Measured properties

composition & method & saturation moment per atom [μB] \\
\hline
Ni0.946Au0.054 (quenched solid solution, from saturation magnetisation extrapolated to 0 K, 0 K) & experiment & 0.57 \\